Measured properties

As measured, Mn (enthalpy of atomisation at 298 K, not 0 K, 298 K) is found to have a cohesive energy of 283.3 kJ/mol.

As measured, Ir (sublimation enthalpy) is found to have a cohesive energy of 669 kJ/mol.

SiC (zinc blende) was studied experimentally, and its cohesive energy equals 1185 kJ/mol.

As measured, Rb (enthalpy of atomization from standard state, 298 K) is found to have a cohesive energy of 81 kJ/mol.

Re (standard enthalpy of atomization) was studied experimentally, and its cohesive energy equals 774 kJ/mol.

Cu was studied experimentally, and its cohesive energy equals 339.4 kJ/mol.

Pu (heat of sublimation) was studied experimentally, and its cohesive energy equals 351 kJ/mol.

As measured, Ru (enthalpy of formation of monatomic gas) is found to have a cohesive energy of 640 kJ/mol.